Values from experiment

B4C (theoretical density) was studied experimentally, and its density equals 2.5 g/cm³.

As measured, As (rhombohedral, specific gravity of natural mineral) is found to have a density of 5.7 g/cm³.

As measured, Ca3Al2(SiO4)3 (garnet, 298 K) is found to have a density of 3.6 g/cm³.

La (Fm-3m, β (fcc)) was studied experimentally, and its density equals 6.2 g/cm³.

Cu3(CO3)2(OH)2 (azurite, natural mineral, given as specific gravity) was studied experimentally, and its density equals 3.8 g/cm³.

Cu2Pb7(SO4)4(SiO4)2(OH)2 (wherryite) was studied experimentally, and its density equals 6.5 g/cm³.

As measured, MgSiO3 (enstatite, approximate value) is found to have a density of 3.2 g/cm³.

As measured, Ca5H2(AsO4)4(H2O)5 (vladimirite) is found to have a density of 3.1 g/cm³.

NaAl(SO4)2 (C2/m, monoclinic) was studied experimentally, and its density equals 2.9 g/cm³.

As measured, SrSO4 (celestite, typical value for natural mineral) is found to have a density of 4 g/cm³.

As measured, H6TeO6 (β) is found to have a density of 3.2 g/cm³.

As measured, MgSO4(H2O)6 (hexahydrite) is found to have a density of 1.8 g/cm³.

As measured, SiC (α, whisker) is found to have a density of 3.1 g/cm³.

As measured, BaSO4 (barite, given as specific gravity) is found to have a density of 4.5 g/cm³.

MgO (Fm-3m, periclase, specific gravity of mineral) was studied experimentally, and its density equals 3.6 g/cm³.

As measured, ZrCl3 (291 K) is found to have a density of 3 g/cm³.

As measured, Na0.6Ca0.4Al1.4Si2.6O8 (andesine, specific gravity) is found to have a density of 2.7 g/cm³.

CuS (288 to 298 K) was studied experimentally, and its density equals 4.6 g/cm³.

LiB3O5 (Pna21, X-ray density) was studied experimentally, and its density equals 2.5 g/cm³.

CaMgSi2O6 (C2/c, diopside, specific gravity, natural mineral) was studied experimentally, and its density equals 3.3 g/cm³.

As measured, K3As (P63/mmc, hexagonal, calculated density) is found to have a density of 2.1 g/cm³.

As measured, Cs2TiF6 is found to have a density of 4.1 g/cm³.

As measured, Co2As is found to have a density of 8.3 g/cm³.

ThS2 (orthorhombic, theoretical density) was studied experimentally, and its density equals 7.4 g/cm³.

Yb2PbSe4 (orthorhombic, calculated from X-ray cell) was studied experimentally, and its density equals 7.8 g/cm³.

Ca3Fe2Si3O12 (garnet, demantoid (andradite)) was studied experimentally, and its density equals 3.8 g/cm³.

Fe0.482Ni0.518 was studied experimentally, and its density equals 8.2 g/cm³.

Sn (tetragonal, 298 K) was studied experimentally, and its density equals 7.3 g/cm³.

PuSi2 (I41/amd, ThSi2 type) was studied experimentally, and its density equals 9.1 g/cm³.

Ca10.5(SiO4)2(PO4)3(SO4)F2 (hexagonal, calculated from X-ray cell) was studied experimentally, and its density equals 3.2 g/cm³.

As measured, CaCuSi4O10 (tetragonal) is found to have a density of 3 g/cm³.

As measured, PuI3 (orthorhombic, 293 K) is found to have a density of 6.9 g/cm³.